The forbidden gap is 2.67 eV for CuAlSe2 and 4.77 eV for CsH3(SeO3)2.